According to lab measurements, Ag2WO4 (high-temperature) has a unit cell of a = 10.89 Å, b = 12.03 Å, c = 5.92 Å. In the laboratory, Ag8SiS6 (orthorhombic) shows a unit cell of c = 10.533 Å. According to lab measurements, Na4SiO4 (triclinic) has a unit cell of a = 5.56 Å, b = 8.38 Å, c = 6.18 Å. According to lab measurements, MnSO3 (β) has a unit cell of a = 8.227 Å, b = 12.199 Å, c = 5.419 Å. According to lab measurements, La7O6(BO3)(PO4)2 (monoclinic) has a unit cell of b = 17.915 Å. According to lab measurements, AlN (fully relaxed) has a unit cell of a = 3.11 Å, c = 4.982 Å. In the laboratory, Na3P3O9 shows a unit cell of a = 7.93 Å, b = 13.14 Å, c = 7.75 Å. In the laboratory, H(H2O)0.33SbO3 (Im-3, cubic) shows a unit cell of a = 9.47 Å. In the laboratory, GaN (film, epitaxial on sapphire, slightly strained) shows a unit cell of a = 3.188 Å, c = 5.186 Å. According to lab measurements, BI3 (P63/m, BCl3 type) has a unit cell of c = 7.46 Å. In the laboratory, Br2 (orthorhombic) shows a unit cell of a = 6.67 Å. According to lab measurements, ZnWO4 (Cr3+-doped) has a unit cell of a = 4.72 Å, b = 5.7 Å, c = 4.96 Å.